{"formula": "CsI (Pm-3m, CsCl type, Hill average from single-crystal constants, 286 K)", "source": "lab-measured", "longitudinal speed of sound [km/s]": 2.2}
{"formula": "Fe (isotropic solid, 293 K)", "source": "lab-measured", "longitudinal speed of sound [km/s]": 5.8}
{"formula": "Nb3Ge (300 K)", "source": "lab-measured", "longitudinal speed of sound [km/s]": 5.8}
{"formula": "MgO", "source": "lab-measured", "longitudinal speed of sound [km/s]": 9.6}